As measured, Tl2Ba2Ca2Cu3O10 (pseudo-tetragonal, approximate value) is found to have a superconducting temperature of 130 K.

HgBa2Ca2Cu3O8 (polycrystal, underdoped) was studied experimentally, and its superconducting temperature equals 115 K.